Hg₂TeBr₃
Bandgap: 2.03 eV

MgBr₂
Bandgap: 8.2 eV